Values from experiment

[experimental] Pb (enthalpy of atomisation at 298 K, 298.15 K): cohesive energy = 46.75 kcal/mol
[experimental] In (A6, latent heat of sublimation): cohesive energy = 58 kcal/mol
[experimental] La (sublimation enthalpy at 298 K, 298 K): cohesive energy = 99.6 kcal/mol
[experimental] BaI2: cohesive energy = 237 kcal/mol
[experimental] CdTe: cohesive energy = 96 kcal/mol
[experimental] GaSb: cohesive energy = 134 kcal/mol
[experimental] Y (heat of atomization, 300 K): cohesive energy = 98 kcal/mol
[experimental] Ag (heat of atomization, 300 K): cohesive energy = 68.4 kcal/mol
[experimental] Na (heat of atomization at 0 K, 0 K): cohesive energy = 25.9 kcal/mol
[experimental] Sc (heat of atomization at 298 K, 298 K): cohesive energy = 88 kcal/mol
[experimental] Sn (A5, latent heat of sublimation): cohesive energy = 70 kcal/mol
[experimental] WC: cohesive energy = 376 kcal/mol
[experimental] W (enthalpy of atomization at 298.15 K, 298 K): cohesive energy = 201.8 kcal/mol
[experimental] Zr (P63/mmc, hcp, latent heat of sublimation): cohesive energy = 142 kcal/mol
[experimental] Ta (Im-3m, bcc, latent heat of sublimation): cohesive energy = 185 kcal/mol
[experimental] Sn (heat of sublimation to free atoms, 298 K): cohesive energy = 72 kcal/mol